Measurements on K (Im-3m, bcc, 298 K) yield a standard entropy of 65 J/(mol K).

By experiment, one obtains for HgSO4 (298 K) a standard entropy of 140 J/(mol K).

Measurements on AgI (298 K) yield a standard entropy of 116 J/(mol K).

Measurements on CsOH (298 K) yield a standard entropy of 99 J/(mol K).

By experiment, one obtains for BaSiO3 (298 K) a standard entropy of 110 J/(mol K).

Measurements on BaCl2(H2O) (Pnma, 298 K) yield a standard entropy of 167 J/(mol K).

Measurements on GeSb4Te7 (layered tetradymite-like, silver-saturated, extrapolated from 455-505 K, 298 K) yield a standard entropy of 557 J/(mol K).

By experiment, one obtains for UO2F2 (298.15 K) a standard entropy of 136 J/(mol K).

Measurements on Sc2O3 (Ia-3, Mn2O3 type, 298 K) yield a standard entropy of 77 J/(mol K).

By experiment, one obtains for CsBr (cubic) a standard entropy of 117 J/(mol K).

By experiment, one obtains for ThC2 (monoclinic, 298 K) a standard entropy of 69 J/(mol K).

Measurements on Pr (P63/mmc, hexagonal (A3), 298 K) yield a standard entropy of 73 J/(mol K).